Measured properties

compound & method & activation energy of diffusion [kJ/mol] \\
\hline
UO2 (for Pa, 1473 to 1773 K) & experiment & 450.5 \\
TiO2 (P42/mnm, rutile, 3He, for He, in the basal plane) & experiment & 126 \\